CdSiAs2
Band gap: 1.55 eV

TaGeSi
Band gap: 0 eV

SiSe2
Band gap: 2.4 eV

Ce6Si4S17
Band gap: 2.56 eV